Reported measurements

Researchers measured H2O (ice, 250 K) and found that its elastic constant C12 is 6.75 GPa. Researchers measured Ni2SiO4 (olivine, 298 K) and found that its elastic constant C12 is 109 GPa. Researchers measured ZnO (hexagonal, class 6mm) and found that its elastic constant C12 is 121.1 GPa. When Ag (Fm-3m, fcc, 298 K) is measured, the elastic constant C12 is 93.4 GPa. Researchers measured H2O (ice, adiabatic, artificial ice, corrected to -16 C, 257 K) and found that its elastic constant C12 is 7.07 GPa. When Zn (hexagonal) is measured, the elastic constant C12 is 36 GPa. Researchers measured SrO (Fm-3m, rock salt) and found that its elastic constant C12 is 43.5 GPa. When Ta (Im-3m, bcc) is measured, the elastic constant C12 is 158.16 GPa. When PbS (galena, 298 K) is measured, the elastic constant C12 is 24.4 GPa. When Ag3SbS3 (R3c, pyrargyrite) is measured, the elastic constant C12 is 26.3 GPa. When SiO2 (amorphous, fused quartz) is measured, the elastic constant C12 is 16.1 GPa. Researchers measured ZnS (F-43m, zinc blende) and found that its elastic constant C12 is 62.7 GPa. Researchers measured Na0.71Ca0.29Al1.29Si2.71O8 (plagioclase) and found that its elastic constant C12 is 41.7 GPa. Researchers measured KCl (cubic, 298 K) and found that its elastic constant C12 is 7.1 GPa. When LiNbO3 (constant electric field) is measured, the elastic constant C12 is 55.61 GPa. Researchers measured Li (Im-3m, bcc, 298 K) and found that its elastic constant C12 is 11.4 GPa. When ZnS (sphalerite, 298 K) is measured, the elastic constant C12 is 64.6 GPa. Researchers measured SiC (cubic) and found that its elastic constant C12 is 142 GPa. Researchers measured Cd (hexagonal, 298 K) and found that its elastic constant C12 is 39.77 GPa. When GaSe is measured, the elastic constant C12 is 30 GPa. When K (Im-3m, bcc, 4.2 K) is measured, the elastic constant C12 is 3.41 GPa. When Al (300 K) is measured, the elastic constant C12 is 63 GPa. Researchers measured KBr (fcc, isothermal, converted from adiabatic, 300 K) and found that its elastic constant C12 is 4.57 GPa. When CsI (Pm-3m, CsCl structure, adiabatic, 4.2 K) is measured, the elastic constant C12 is 7.93 GPa. Researchers measured Li (78 K) and found that its elastic constant C12 is 12.5 GPa. When Al (adiabatic, 293 K) is measured, the elastic constant C12 is 60.74 GPa. When ZnS (cubic, 298 K) is measured, the elastic constant C12 is 64.4 GPa. When Al is measured, the elastic constant C12 is 62.2 GPa. When InAs (300 K) is measured, the elastic constant C12 is 45.3 GPa. Researchers measured NiAl (Pm-3m, B2, 298 K) and found that its elastic constant C12 is 143 GPa. Researchers measured CoO (Fm-3m, rock salt) and found that its elastic constant C12 is 147 GPa. When Ta (300 K) is measured, the elastic constant C12 is 160.8 GPa.